Table 7. Band gap of some solids
Material	E_g (eV)
trilithium bismuthide	0.7
Li2In2SiS6	3.61